ZnLu2S4's bandgap is around 3.7 eV.

LuCo2 has no bandgap: it is a metal.